composition	unit cell (experimental)
K2CrO4 (Na2SO4(I) type, high-temperature hexagonal phase)	a = 6.125 Å, c = 8.245 Å